CuSiF6(H2O)4 (monoclinic) by measurement -> unit cell a = 5.36 Å, b = 9.64 Å, c = 7.22 Å
La0.8Ca0.2Cr0.84Co0.1Fe0.06O3 (powder, orthorhombic perovskite) by measurement -> unit cell a = 5.51 Å, b = 7.78 Å, c = 5.51 Å
La12Ga4Sb23 (orthorhombic, Pr12Ga4Sb23 type) by measurement -> unit cell a = 4.34 Å, b = 19.75 Å, c = 26.86 Å
Li (Im-3m, isotopically 7Li, 298 K) by measurement -> unit cell a = 3.51 Å
Al68.5Pd20Ru11.5 (1/0 cubic approximant, doubled cell) by measurement -> unit cell a = 15.5 Å
P4S10 (triclinic cell) by measurement -> unit cell a = 9.07 Å, b = 9.18 Å, c = 9.19 Å
Ti2.67S4 (P63mc, 4H) by measurement -> unit cell c = 11.45 Å
LiTa3O8 (L (low-temperature)) by measurement -> unit cell a = 7.41 Å, b = 5.1 Å, c = 15.12 Å